By experiment, one obtains for SnO2 (P42/mnm, 77 K) an electron mobility of 8800 cm²/(V s).
By experiment, one obtains for In1.994Ti0.006O3 (film, 7e+19 carriers per cm³, epitaxial, Ti-doped n-type, Hall) an electron mobility of 124 cm²/(V s).
Measurements on Si (film, n-type P-doped polycrystalline film, hot-wire CVD with HCl on glass, Hall) yield an electron mobility of 15.8 cm²/(V s).
Measurements on ZnS (cubic, 300 K) yield an electron mobility of 165 cm²/(V s).
By experiment, one obtains for Ga2O3 (C2/m, film, 8e+19 carriers per cm³, β, approximate, Si- or Sn-doped, homoepitaxial on (010)) an electron mobility of 50 cm²/(V s).
By experiment, one obtains for Ga0.25In0.75As0.5P0.5 (film, undoped, MOVPE, lattice-matched to InP, 1.3 um emission, 300 K carrier density 1e15, 77 K) an electron mobility of 45000 cm²/(V s).
By experiment, one obtains for Hg0.7Cd0.3Te (film, 2e+15 carriers per cm³, n-type, MOCVD-grown, 3.5 um thick, Hall, 40 K) an electron mobility of 40000 cm²/(V s).
By experiment, one obtains for GaN (film, 4 um drift layer grown on Si substrate, 298 K) an electron mobility of 720 cm²/(V s).
Measurements on InSb (77 K) yield an electron mobility of 300000 cm²/(V s).
By experiment, one obtains for Mg2Ge (Fm-3m, antifluorite, 300 K) an electron mobility of 530 cm²/(V s).
By experiment, one obtains for Ba7.96Ga15.85Ge0.05Sn30.14 (I-43m, 2.2e+19 carriers per cm³, type-VIII clathrate, n-type, Sn flux, Hall, 300 K) an electron mobility of 85.3 cm²/(V s).
Measurements on ZnO (film, 3.2e+20 carriers per cm³, Al-doped, sputtered at 100 C, annealed 400 C, Hall) yield an electron mobility of 1.732 cm²/(V s).